compound, source, Curie temperature [K]
Pr0.2Gd0.3Sr0.36Ba0.14CoO3 (rhombohedral perovskite), experimental, 143
CuCr2Se4, experimental, 429
"Fe7S8 (C2/c, monoclinic pyrrhotite)", experimental, 598
Ni48.2Mn30.8Ga21, experimental, 367
Fe83B16.5Si0.5 (amorphous), experimental, 613
Co1.5MnSb, experimental, 600
CoS2, experimental, 130
CuCr2O4 (spinel), experimental, 135
FeOOH (feroxyhyte), experimental, 440
Pr0.2Dy0.8Al2 (in 19 kOe field), experimental, 65
FeCoF5(H2O)2, experimental, 27
"CeGa2 (P6/mmm, AlB2 type, ferromagnetic below this, antiferromagnetic states up to 11.4 K)", experimental, 8.4